Values from experiment

composition	hole mobility (measured) [m²/(V s)]
PbSe (highest value, annealed under controlled Se pressure and quenched, Hall, 77 K)	4.3